As measured, Ni (solid at melting point, 1727 K) is found to have a thermal conductivity of 70 W/(m K).

Pt (200 K) was studied experimentally, and its thermal conductivity equals 70 W/(m K).